As measured, SiC (at 589 nm, β) is found to have a refractive index of 2.647.

As measured, (PbCO3)2Pb(OH)2 (at 589 nm, in the basal plane) is found to have a refractive index of 2.09.

As measured, Pb0.91La0.09(Zr0.65Ti0.35)0.9775O3 (ceramic, at 633 nm) is found to have a refractive index of 2.5.

P (at 589 nm, red, ditetragonal dipyramidal, in the basal plane) was studied experimentally, and its refractive index equals 2.72.